[experimental] Al0.91Sc0.09N (film, c-textured film): piezoelectric coefficient e33 = 1.94 C/m²
[experimental] Na0.5K0.5NbO3 (ceramic, poled, low signal, 298 K): piezoelectric coefficient e33 = 9.8 C/m²
[experimental] LiNbO3: piezoelectric coefficient e33 = 1.72 C/m²
[experimental] Al0.85Sc0.15N (film, c-textured film): piezoelectric coefficient e33 = 2.14 C/m²
[experimental] Pb0.988(Ti0.48Zr0.52)0.976Nb0.024O3 (ceramic): piezoelectric coefficient e33 = 15.8 C/m²
[experimental] PbNb2O6 (ceramic, 333 K): piezoelectric coefficient e33 = 3.278 C/m²
[experimental] AlN (hexagonal, extracted by fitting measured SAW data): piezoelectric coefficient e33 = 1.65 C/m²
[experimental] ZnS (hexagonal 6mm): piezoelectric coefficient e33 = 0.272 C/m²
[experimental] BaTiO3 (ceramic, perovskite, poled ceramic, sample II, derived from measured d and compliances, 298 K): piezoelectric coefficient e33 = 17.4 C/m²
[experimental] ZnO (P63mc, wurtzite): piezoelectric coefficient e33 = 1.57 C/m²
[experimental] ZnO (P63mc, wurtzite): piezoelectric coefficient e33 = 1.321 C/m²
[experimental] BaTiO3 (ceramic, poled ceramic, poling axis = 3): piezoelectric coefficient e33 = 17.5 C/m²